Reported measurements

composition, source, linear thermal expansion coefficient [10⁻⁶/K]
TaN (300 to 973 K), experimental, 3.6
"BeO (P63mc, wurtzite, along c, 1348 K)", experimental, 9.8